[measured] La (298 K): density = 6.174 g/cm³
[measured] Ca3MnSb4O14 (ingersonite, calculated from X-ray cell): density = 5.42 g/cm³
[measured] NaCl (face-centred cubic): density = 2.16 g/cm³
[measured] HgSO4 (given as specific gravity): density = 6.47 g/cm³
[measured] Rb2O2 (Immm): density = 3.802 g/cm³
[measured] RbHg2 (Imma, KHg2 type): density = 8.06 g/cm³
[measured] Al2SiO5 (P-1, kyanite): density = 3.59 g/cm³
[measured] CaMnFe(PO4)2(OH)(H2O)2 (Pbca, wilhelmvierlingite, measured specific gravity): density = 2.58 g/cm³
[measured] Re (rounded to integer): density = 21 g/cm³
[measured] Mg3AlN3 (hexagonal): density = 2.8 g/cm³
[measured] HoB4: density = 6.79 g/cm³
[measured] (NH4)2SiF6 (298 K): density = 2.011 g/cm³
[measured] Be3N2 (printed as specific gravity): density = 2.71 g/cm³
[measured] Rb2CrCl4: density = 2.91 g/cm³
[measured] WC: density = 15.5 g/cm³
[measured] Ho (printed as specific gravity): density = 8.781 g/cm³